Values from experiment

## SiC (F-43m, 3C, donor, C site, for N)
Measured results
defect level below the conduction band: 53 meV

## GaAs (donor, on Ga site, for Sn)
Measured results
defect level below the conduction band: 5.817 meV

## Ge (D- state, binding of second electron to neutral donor, for P, 1 K)
Measured results
defect level below the conduction band: 1.2 meV

## Si (donor, neutral, ground state 1s(A1), for Sb, 10 K)
Measured results
defect level below the conduction band: 42.77 meV

## GaAs0.1P0.9 (film, deep donor, optical threshold, approximate, tentative assignment, N-doped, Zn-implanted stressed diode, for P antisite on Ga site)
Measured results
defect level below the conduction band: 760 meV

## ZnSe (donor, approximate value, for Cl)
Measured results
defect level below the conduction band: 28 meV

## Si (double donor, singly ionised centre (+/2+), isolated, ground state 1s(A1), for Te)
Measured results
defect level below the conduction band: 410.8 meV

## SiC (F-43m, 3C, donor, shallowest site, for N)
Measured results
defect level below the conduction band: 50 meV

## GaP (donor, P site, thermal, extrapolated to infinite dilution, for Te)
Measured results
defect level below the conduction band: 94.7 meV

## Pb0.8Sn0.2Te (deep donor, about 1 at.% V, for V)
Measured results
defect level below the conduction band: 32 meV

## FeSi2 (Cmce, β, donor, Fe site, first of two levels, for Ni)
Measured results
defect level below the conduction band: 45 meV

## GaAs (donor, on Ga site, for C)
Measured results
defect level below the conduction band: 5.937 meV

## GaAs (donor, As site, for S)
Measured results
defect level below the conduction band: 6 meV

## ZnO (donor, ionization energy, for H)
Measured results
defect level below the conduction band: 35 meV

## Si (donor, Si site, for P)
Measured results
defect level below the conduction band: 45 meV

## GaP (donor, Ga site, for Si)
Measured results
defect level below the conduction band: 82.1 meV

## CdO (muonium shallow donor, ionization at 50-150 K fitted with equilibrium model, approximate, for Mu)
Measured results
defect level below the conduction band: 90 meV

## SiC (4H, donor, hexagonal site, n-type 1.5e17 cm-3, for N)
Measured results
defect level below the conduction band: 53 meV

## GaP (F-43m, zincblende, donor, for Sn)
Measured results
defect level below the conduction band: 65 meV

## Ga2O3 (C2/m, β, shallow donor, for Si)
Measured results
defect level below the conduction band: 30 meV

## GaAs (donor, As site, for Se)
Measured results
defect level below the conduction band: 5.89 meV

## Ge (donor, ground 1s(A1) state, for Sb)
Measured results
defect level below the conduction band: 10.32 meV

## ZnSe (donor, anion site, for Cl)
Measured results
defect level below the conduction band: 27 meV

## Ga2O3 (C2/m, film, 9.6e+15 carriers per cm³, β, donor, Ga site, for Si)
Measured results
defect level below the conduction band: 45.6 meV

## Si (donor, neutral, ground state 1s(A1), isolated tetrahedral site, for P, 10 K)
Measured results
defect level below the conduction band: 45.58 meV

## Si (double donor, singly ionized (+/2+) level, average over thermal donor species, zero-field (Poole-Frenkel corrected), as-grown Czochralski n-type, for oxygen-related thermal donor)
Measured results
defect level below the conduction band: 155 meV

## SiC (P63mc, 4H, donor, deeper level (ED2), for N)
Measured results
defect level below the conduction band: 100 meV

## ZnO (donor, electron-irradiated, approximate, for Zn interstitial)
Measured results
defect level below the conduction band: 30 meV